Cr3Ge
Band gap: 0 eV

CuSm3GeS7
Band gap: 2.29 eV